Reported measurements

According to lab measurements, Li2TiO3 (298.15 K) has a formation enthalpy of -1670.7 kJ/mol.

According to lab measurements, Pr2O3 has a formation enthalpy of -1825 kJ/mol.

According to lab measurements, MgO (291 K) has a formation enthalpy of -610 kJ/mol.

In the laboratory, BaF2 (298 K) shows a formation enthalpy of -1204 kJ/mol.

In the laboratory, SrWO4 (I41/a, tetragonal, 298 K) shows a formation enthalpy of -1639.7 kJ/mol.

In the laboratory, ZrO2 (298.15 K) shows a formation enthalpy of -1097.5 kJ/mol.

According to lab measurements, CaCl2 (hydrophilite, 298 K) has a formation enthalpy of -795 kJ/mol.

In the laboratory, Sr5U3O14 (corrected for 4.4% SrUO4 impurity, 298.15 K) shows a formation enthalpy of -7248.6 kJ/mol.

In the laboratory, PbCO3 (298 K) shows a formation enthalpy of -699 kJ/mol.

In the laboratory, ZrB2 (298 K) shows a formation enthalpy of -300.6 kJ/mol.

In the laboratory, MnCl2(H2O)2 (monoclinic) shows a formation enthalpy of -1092 kJ/mol.

In the laboratory, Na3Co(NO2)6 (298 K) shows a formation enthalpy of -1423 kJ/mol.